Laboratory data

## RbCdF3 (Pm-3m, perovskite (cubic), Hill average from single-crystal constants, 298 K)
Lab-measured results
shear modulus: 25.7 GPa

## Ag
Lab-measured results
shear modulus: 30.2 GPa

## TiO2 (ceramic, pore-free)
Lab-measured results
shear modulus: 111.5 GPa

## NiFe2O4 (polycrystal, 298 K)
Lab-measured results
shear modulus: 73.4 GPa

## PbS
Lab-measured results
shear modulus: 27.5 GPa

## Fe0.9902Mo0.0098 (minor C, Si, Mn, 0.27% Ni impurities, 298 K)
Lab-measured results
shear modulus: 82.38 GPa

## Mg2SiO4 (Pnma, forsterite)
Lab-measured results
shear modulus: 80.5 GPa

## Sm (rhombohedral)
Lab-measured results
shear modulus: 19.5 GPa